Measured properties

[experimental] Ag (at 632.8 nm, 298 K): extinction coefficient = 4.276
[experimental] TiO2 (film, at 1060 nm, evaporated from TiO, oxygen not ionized, absorption only): extinction coefficient = 0.00025
[experimental] SiO2 (amorphous, film, at 193 nm, ion beam sputtered): extinction coefficient = 0.001
[experimental] PbTe (at 633 nm): extinction coefficient = 4
[experimental] Cd (at 488 nm, along c): extinction coefficient = 2.88
[experimental] Cu (at 600 nm): extinction coefficient = 3.07
[experimental] CuS2 (Pa-3, at 496 nm, pyrite type): extinction coefficient = 0.8
[experimental] Ta (at 579 nm): extinction coefficient = 2.31
[experimental] Nb (at 551 nm): extinction coefficient = 2.87
[experimental] Ge (at 619.9 nm): extinction coefficient = 1.05
[experimental] Ge (at 545 nm): extinction coefficient = 2.15
[experimental] Ag (at 1000 nm): extinction coefficient = 6.81
[experimental] Si (at 458 nm): extinction coefficient = 0.096
[experimental] Si (at 700 nm, phase in Al alloys): extinction coefficient = 0.01
[experimental] Cu (film, at 700 nm, evaporated): extinction coefficient = 4.049
[experimental] PbTe (film, at 550 nm, indicative, varies with preparation): extinction coefficient = 2.899
[experimental] Ag (at 589 nm, 300 K): extinction coefficient = 3.96
[experimental] Al (film, at 400 nm, sputter-deposited, approximate): extinction coefficient = 5
[experimental] Zn (at 550 nm): extinction coefficient = 3.71
[experimental] Al (film, at 590.4 nm, evaporated in ultrahigh vacuum, unoxidized, 298 K): extinction coefficient = 6.93
[experimental] TiO2 (I41/amd, at 266 nm, anatase, bulk, in the basal plane, 298 K): extinction coefficient = 1.6
[experimental] Ag (at 316 nm, bulk sample, 298 K): extinction coefficient = 0.43
[experimental] Ge (at 365 nm): extinction coefficient = 2.58
[experimental] Ni (at 600 nm, 298 K): extinction coefficient = 3.526